Values from experiment

| formula | density [g/cm³], lab-measured |
|---|---|
| Co(ClO4)2(H2O)6 (Pmn21) | 2.2 |
| Pb5(PO4)3Cl (pyromorphite, natural mineral, typical average) | 6.85 |
| AlI3 (288 to 298 K) | 3.98 |
| LiI (activated scintillator) | 4.06 |
| BaCr0.5U0.5O3 (perovskite, from unit-cell volume) | 7.681 |
| ZnS (sphalerite, approximate specific gravity) | 4 |
| Sm(BrO3)3(H2O)9 (hexagonal) | 2.845 |
| Na3AsO4(H2O)12 | 1.759 |
| K2CrOH(CrO4)2 (P21/m, directly measured) | 3.13 |
| CaFe4(SO4)6(OH)2(H2O)20 (P-1, calciocopiapite) | 2.159 |
| LiAlSiO4 (ceramic, β-eucryptite, 99% dense, sintered with 3% Li2O-GeO2 glass) | 2.366 |
| MoC (theoretical, from lattice parameters, 293 K) | 8.78 |
| SnCl2(H2O)2 (P21/c) | 2.71 |
| ScSi | 3.363 |
| CuInS2 (I-42d, roquesite, X-ray density) | 4.74 |
| Sr0.5Ba0.5Nb2O6 | 5.4 |
| ZnGa2Se4 (I-4, defect chalcopyrite, structure assignment uncertain) | 5.21 |
| MoS2 (molybdenite) | 4.999 |
| (NH4)2MoO4 (298 K) | 2.27 |
| Pt0.9009Au0.0991 | 21.2 |
| AlAs | 3.7 |
| NbP (tetragonal) | 6.54 |
| Al4Si4O10(OH)8 (nacrite) | 2.58 |
| I (orthorhombic) | 4.92 |
| Cr2S3 | 3.8 |
| Mg2SiO4 (olivine, magnesium end-member, 298 K) | 3.22 |
| Cr (near STP) | 7.15 |
| CuFe2O4 (tetragonal spinel, slow cooled) | 5.35 |
| CaAl2 | 2.405 |
| Mg(OH)2 (brucite, printed as specific gravity) | 2.4 |
| PbCl2 (Pnma, C23) | 5.85 |
| NaCa2.5Al6Si10O32(H2O)13 (I-4m2, garronite, from X-ray cell) | 2.146 |